Values from experiment

| composition | exciton binding energy [meV], experimental |
|---|---|
| GaAs (1s exciton) | 4.2 |
| Si (indirect free exciton) | 15 |
| MgO (Fm-3m, rocksalt) | 140 |
| LiH (Wannier-Mott exciton) | 42 |
| ZnO | 61 |
| Cu2O | 97 |
| GaN (P63mc, wurtzite, C exciton) | 27 |
| GaAs | 4 |